Values from experiment

Measurements on NaCl (adiabatic, 298 K) yield an elastic constant C12 of 12.4 GPa.
Measurements on Fe (300 K) yield an elastic constant C12 of 136 GPa.
By experiment, one obtains for Kr (Fm-3m, fcc, zero sound, 114 K) an elastic constant C12 of 1.85 GPa.
Measurements on Ca3Al2(SiO4)1.74(H4O4)1.28 (hibschite, garnet, 298 K) yield an elastic constant C12 of 57 GPa.